| composition | density [kg/m³], lab-measured |
|---|---|
| AlAs (4 K) | 3760 |
| Al | 2713 |
| Zr (P63/mmc, hcp) | 6506 |
| BeCr2O4 (Pnma) | 4420 |
| As (R-3m, α, 293 K) | 5780 |
| Fe80B20 (amorphous, as-quenched) | 7388 |
| ZrN (cubic) | 7350 |
| Hg6Cl3O(OH) (eglestonite) | 8300 |